## Be2SiO4 (O 1s, non-bridging oxygen, orthosilicate composition, for O)
Measured results
core-level binding energy: 531.6 eV

## MnMoO4 (powder, 3d3/2, after use as methane oxidation catalyst, for Mo)
Measured results
core-level binding energy: 234.91 eV